Experimental results

According to lab measurements, Ge14Ga12Sb20I8 (P-43n, type I clathrate) has a unit cell of a = 11.273 Å.

According to lab measurements, CuWO2F4(H2O)4 has a unit cell of a = 5.545 Å, b = 9.88 Å, c = 7.492 Å.

According to lab measurements, Na7.13Ag0.87Ge4Se10 (monoclinic) has a unit cell of a = 8.103 Å, b = 20.155 Å, c = 13.966 Å.

According to lab measurements, Rb2LiVF6 (Fm-3m, cubic elpasolite, high-pressure form) has a unit cell of a = 8.248 Å.

According to lab measurements, Ce3Cl(SiS4)2 (monoclinic) has a unit cell of c = 10.984 Å.

In the laboratory, (La0.925Ba0.075)2CuO4 (orthorhombic) shows a unit cell of c = 13.234 Å.

In the laboratory, YbB6.1 (composition from chemical analysis) shows a unit cell of a = 4.148 Å.

In the laboratory, Fe0.5Os0.5Si2 (film, β, nanocrystalline sputtered film on Si, annealed) shows a unit cell of a = 10.14 Å.

In the laboratory, Cu(N3)2 (orthorhombic) shows a unit cell of c = 3.07 Å.

According to lab measurements, VSi2 (P6222, C40) has a unit cell of a = 4.56 Å, c = 6.36 Å.

According to lab measurements, Ca9Y(P0.4V0.6O4)7 (R3c, powder, whitlockite-type) has a unit cell of a = 10.687 Å, c = 37.598 Å.

According to lab measurements, GdCoB4 (298 K) has a unit cell of a = 5.924 Å.

According to lab measurements, AlOBr (powder, AlOCl type, orthorhombic) has a unit cell of b = 10.02 Å, c = 4.92 Å.

According to lab measurements, NaAlSiO4 (high-temperature nepheline, hexagonal) has a unit cell of a = 10 Å, c = 8.3 Å.

According to lab measurements, Cu2OCl2 (melanothallite) has a unit cell of a = 9.595 Å, b = 9.693 Å, c = 7.461 Å.

According to lab measurements, Co(OH)1.5Br0.5 (II) has a unit cell of a = 5.79 Å, b = 6.43 Å, c = 5.9 Å.

According to lab measurements, PbBi3WO8Cl has a unit cell of a = 3.894 Å, c = 14.34 Å.

According to lab measurements, SnSe (Pnma) has a unit cell of a = 11.49 Å.

According to lab measurements, Ti (α) has a unit cell of a = 2.94 Å, c = 4.68 Å.

In the laboratory, Pr3Fe27.56Ti1.44 (Nd3(Fe,Ti)29 type) shows a unit cell of a = 10.63 Å, b = 8.59 Å, c = 9.74 Å.

In the laboratory, SrAl3(PO4)(PO3OH)(OH)6 (goyazite) shows a unit cell of a = 7.013 Å.

According to lab measurements, Bi2Sr2CuO6 has a unit cell of a = 5.36 Å, b = 5.37 Å, c = 24.62 Å.

According to lab measurements, CeFeO3 (orthorhombic) has a unit cell of a = 5.541 Å, b = 5.577 Å, c = 7.809 Å.

According to lab measurements, CsGeCl3 (perovskite) has a unit cell of a = 5.47 Å.

According to lab measurements, Mo8P5 has a unit cell of a = 9.399 Å, b = 3.209 Å, c = 6.537 Å.

According to lab measurements, Ag4K6P10O30(H2O)10 (triclinic cell) has a unit cell of a = 14.267 Å, b = 7.305 Å, c = 10.319 Å.

In the laboratory, TbOCl (P4/nmm, PbFCl type) shows a unit cell of c = 6.628 Å.

In the laboratory, La0.7Ca0.25MnO3 (orthorhombic perovskite, 298 K) shows a unit cell of a = 5.466 Å, b = 5.481 Å, c = 7.725 Å.

According to lab measurements, Mg3BPO7 (α (orthorhombic)) has a unit cell of b = 4.88 Å.

In the laboratory, V0.94Ti0.06O2 (M1, 298 K) shows a unit cell of a = 5.775 Å, b = 4.528 Å, c = 5.385 Å.

According to lab measurements, SmFe10Cr2 (I4/mmm, ThMn12 type) has a unit cell of a = 8.496 Å, c = 4.76 Å.

According to lab measurements, Sm2PbSe4 (β, tetragonal) has a unit cell of a = 8.17 Å, c = 11.17 Å.